Values from experiment

compound, source, bulk modulus [GPa]
"CsAlSiO4 (Pna21, powder, ABW framework type zeolite, orthorhombic, third-order Birch-Murnaghan fit, 298 K)", measured, 42
"Ne (solid, 0 K)", measured, 1.1
"C (P63/mmc, graphite, AB stacked, derived from measured elastic constants)", measured, 35.8
"CaCO3 (R-3c, calcite, Reuss value from measured single-crystal elastic constants, 160 K)", measured, 76.4
"Al (cubic, from single-crystal elastic constants, 298 K)", measured, 76.4
"K8Si46 (clathrate, 298 K)", measured, 86
"K0.8Na0.2AlSi3O8 (hollandite-II, isothermal, K' = 4, extrapolated to zero pressure from high-pressure phase)", measured, 174
PbTiO3, measured, 81.56
"SiO2 (P42/mnm, stishovite (rutile type), isothermal, pressure derivative 2.60)", measured, 302
"Cu (isentropic, ambient conditions)", measured, 142
"MgSiO3 (orthorhombic perovskite, isothermal, Birch-Murnaghan fit with K' fixed at 4, 298 K)", measured, 258
Ru, measured, 321
GaAs, measured, 75.4
"CaTiO3 (perovskite, adiabatic)", measured, 177
SiO2 (α-cristobalite), measured, 15
"CaF2 (polycrystal, cubic, polycrystal average from single-crystal data, 293 K)", measured, 88
"Pb (Fm-3m, fcc, 296 K)", measured, 44.8
"MgSiO3 (majorite, isothermal)", measured, 151
"Pt (Fm-3m, fcc)", measured, 280.9
"Ge (Fd-3m, diamond)", measured, 76.53
Pu (α), measured, 48.4
NaI, measured, 14.9
"MgSiO3 (R-3, ilmenite, isothermal, 300 K)", measured, 212
"SiO2 (α-quartz, adiabatic, Hill average from single-crystal elastic constants, 293 K)", measured, 37.7